compound, source, static permittivity
"Sr4Ta2O9 (ceramic, microwave frequency)", lab-measured, 38
"BaTiO3 (tetragonal, [111]-poled multidomain, 80 um domains, constant stress, along [111], 298 K)", lab-measured, 1299
Zr0.935Y0.065O1.968 (P42/nmc), lab-measured, 26
"AgTa0.38Nb0.62O3 (film, polar-axis oriented film on LaAlO3, thin film capacitor)", lab-measured, 224
"MgSiO3 (Pbca, enstatite)", lab-measured, 8.23
"Bi0.5Pb0.5Gd0.025Fe0.475Ti0.5O3 (ceramic, tetragonal perovskite, at 10 kHz, 298 K)", lab-measured, 135.1
NaBr, lab-measured, 6
"KBr (Fm-3m, NaCl structure, 500 Hz to 20 MHz, 300 K)", lab-measured, 4.92
"ZrSiO4 (zircon, 298 K)", lab-measured, 8.8
"Ba0.48Sr0.52Ti0.8Ga0.1Ta0.1O3 (ceramic, cubic perovskite solid solution, at 2.05 GHz, 89% dense)", lab-measured, 375.3
AgCN (293 K), lab-measured, 5.6
"Ag2SO4(NH3)4 (P-421c, in the basal plane, 293 K)", lab-measured, 6.85